- Cr2AlC (polycrystal, parallel to compaction direction, sample density 4.97 g/cm3): Young's modulus (experimental) 330 GPa
- Al (along [100]): Young's modulus (experimental) 63 GPa